## CuFeS2 (mean over range, 292 to 321 K)
Experimental results
heat capacity: 24 cal/(mol K)

## Ni(NO3)2(H2O)6 (mean over a 4 K interval, 290 K)
Experimental results
heat capacity: 121.2 cal/(mol K)

## Bi2S3 (298 K)
Experimental results
heat capacity: 29.2 cal/(mol K)

## Fe2O3 (R-3c, hematite, 298 K)
Experimental results
heat capacity: 25 cal/(mol K)